{"formula": "Nd2Se3 (I-43d, Th3P4-defect structure)", "source": "measured", "linear thermal expansion coefficient [10⁻⁶/K]": 13.1}